{"formula": "(NH4)2Sb4S7 (Pbca)", "source": "experimental", "density [g/cm³]": 3.26}